Measured properties

formula, source, zone-centre TO phonon [cm⁻¹]
"AlN (film, E1, pulsed laser deposited film on Si, compressive stress)", experimental, 686
InAs (4.2 K), experimental, 218.9
"LiCl (Fm-3m, NaCl type)", experimental, 191
"CdS (P63mc, wurtzite, E1 (E perpendicular to c))", experimental, 235
"GaSb (F-43m, zincblende, 298 K)", experimental, 225
"Mg0.56Zn0.44O (film, cubic, lower-frequency, weaker of two TO modes)", experimental, 385
"CdS (P63mc, wurtzite, E1, in the basal plane, 290 K)", experimental, 240
"NaF (Fm-3m, film, NaCl structure, 200 K)", experimental, 254
CdS (A1), experimental, 234
"CdSe (wurtzite, 785 nm excitation, 300 K)", experimental, 174.8
"Si (Fd-3m, diamond, degenerate with LO)", experimental, 520
KCl0.47Br0.53, experimental, 128